For titanium diboride, the energy gap is zero.

What is the energy gap of LuCo3B2? It has none, as it is a metal.